By experiment, one obtains for VOCl2(NH3)5 (room-temperature moment, for V, 298 K) an effective paramagnetic moment of 1.62 μB.